Laboratory data

In the laboratory, PbI2 (approximate one-photon absorption edge, 298 K) shows an optical gap of 2.4 eV.
According to lab measurements, AgSbSe2 (film, approximate, p-type, optical absorption) has an optical gap of 1.0 eV.
According to lab measurements, CdTe0.95S0.05 (film) has an optical gap of 1.47 eV.
According to lab measurements, Cu3BiS3 (film, orthorhombic, direct, p-type, transmittance) has an optical gap of 1.41 eV.
In the laboratory, TiO2 (film, sol-gel, two layers, annealed at 300 C, porous) shows an optical gap of 3.65 eV.
In the laboratory, IrS2 (direct, 300 K) shows an optical gap of 0.9 eV.
In the laboratory, ZnO (film, undoped, approximate) shows an optical gap of 3.2 eV.
According to lab measurements, PbO (tetragonal) has an optical gap of 1.9 eV.